Reported measurements

formula & method & unit cell \\
\hline
Ba0.975La0.01667TiO3 (powder, tetragonal) & experiment & a = 3.994 Å, c = 4.016 Å \\